PbMoO4 (I41/a, 298 K) | experimental | elastic constant C16 -14 GPa
CaWO4 (tetragonal, 298 K) | experimental | elastic constant C16 -19.1 GPa